K2S2O8 by measurement -> unit cell a = 5.1 Å
AlN (hexagonal) by measurement -> unit cell a = 3.1 Å, c = 4.97 Å